| compound | transverse speed of sound [km/s], lab-measured |
|---|---|
| TlGaS2 (along [100], 293 K) | 1 |
| Mg0.8Fe0.2SiO3 (bronzite, displacement along [001], along [010]) | 4.937 |
| InP | 2.76 |
| Ba2DyAlO5 (ceramic) | 2.672 |
| W (isotropic average from single-crystal elastic constants, 80 K) | 2.909 |
| CaSO4 (anhydrite, average for zero-porosity isotropic aggregate) | 3.37 |
| Sm0.4Gd0.6FeO3 (10 MHz shear wave, 298 K) | 3.85 |
| NaCl (Fm-3m, rock salt, Hill average from single-crystal constants, 300 K) | 2.612 |